Laboratory data

## Al2S3 (wurtzite)
Measured results
unit cell: a = 3.579 Å, c = 5.829 Å

## SmTiO3 (orthorhombic)
Measured results
unit cell: a = 5.468 Å, b = 5.665 Å, c = 7.737 Å

## La1.5Dy1.5Si1.66Se7 (hexagonal)
Measured results
unit cell: a = 10.595 Å, c = 5.998 Å

## HgAl2Te4 (defect chalcopyrite (uncertain), 298 K)
Measured results
unit cell: a = 6.004 Å, c = 12.11 Å

## K2Zn(SO4)2(H2O)6 (Tutton's salt)
Measured results
unit cell: a = 9.034 Å, b = 12.184 Å, c = 6.148 Å

## Zn(NH3)6I2 (J1_1 (K2PtCl6 type))
Measured results
unit cell: a = 10.98 Å

## Cu5Se4 (athabascaite)
Measured results
unit cell: a = 8.227 Å, b = 11.982 Å, c = 6.441 Å

## Ta2Si (I4/mcm, C16)
Measured results
unit cell: a = 6.142 Å, c = 5.029 Å

## Os2Sc (P63/mmc, C14)
Measured results
unit cell: a = 5.179 Å, c = 8.484 Å

## Al2Cu (I4/mcm, C16 type)
Measured results
unit cell: a = 6.064 Å, c = 4.888 Å

## GeSe0.6Te0.4 (hexagonal, 588 K)
Measured results
unit cell: a = 3.87 Å, c = 15.91 Å

## CaFeSi2O6 (hedenbergite, synthetic end-member)
Measured results
unit cell: a = 9.844 Å, b = 9.028 Å, c = 5.246 Å

## PbO2 (P42/mnm, β, rutile)
Measured results
unit cell: a = 4.91 Å, c = 3.385 Å

## Zr0.97Nd0.0225Ce0.0075SiO3.98875 (I41/amd, ceramic, zircon)
Measured results
unit cell: a = 6.605 Å, c = 5.981 Å

## Cu6.6S4 (Fm-3m, digenite (high form))
Measured results
unit cell: a = 5.51 Å

## BaNpF6 (LaF3 type)
Measured results
unit cell: a = 7.374 Å, c = 7.45 Å